Na8(Al6Si6O24)Cl2 (sodalite, cubic, 873 to 1173 K) was studied experimentally, and its linear thermal expansion coefficient equals 26 10⁻⁶/K.

As measured, Ti (commercially pure grades 1-4) is found to have a linear thermal expansion coefficient of 8.6 10⁻⁶/K.

As measured, LiTaO3 (in the basal plane, 300 K) is found to have a linear thermal expansion coefficient of 12 10⁻⁶/K.

Cu0.944Sn0.056 (well-annealed, 10 wt% Sn, provisional values, 700 K) was studied experimentally, and its linear thermal expansion coefficient equals 21 10⁻⁶/K.

As measured, LiBr (100 to 200 K) is found to have a linear thermal expansion coefficient of 39 10⁻⁶/K.

As measured, YBa2Cu3O7 (oxygen content 7-δ, along a, 298 to 1200 K) is found to have a linear thermal expansion coefficient of 7 10⁻⁶/K.

Si3N4 (α, whisker) was studied experimentally, and its linear thermal expansion coefficient equals 2.5 10⁻⁶/K.

Si (400 K) was studied experimentally, and its linear thermal expansion coefficient equals 3.1 10⁻⁶/K.

As measured, Sn (solder) is found to have a linear thermal expansion coefficient of 23 10⁻⁶/K.

MnSiO3 (pyroxmangite, along c, 297 to 1073 K) was studied experimentally, and its linear thermal expansion coefficient equals 6.7 10⁻⁶/K.

As measured, B4C (ceramic, rhombohedral, 293 to 1073 K) is found to have a linear thermal expansion coefficient of 4.5 10⁻⁶/K.

Nd (600 K) was studied experimentally, and its linear thermal expansion coefficient equals 8.1 10⁻⁶/K.

As measured, Cu0.776Mn0.224 (well-annealed alloy, provisional evaluated values, 500 K) is found to have a linear thermal expansion coefficient of 22 10⁻⁶/K.

NiSbS (ullmannite, 298 K) was studied experimentally, and its linear thermal expansion coefficient equals 11 10⁻⁶/K.

As measured, Ce0.9Gd0.1O1.95 (303 to 1073 K) is found to have a linear thermal expansion coefficient of 12 10⁻⁶/K.

Os (P63/mmc, hcp) was studied experimentally, and its linear thermal expansion coefficient equals 5.1 10⁻⁶/K.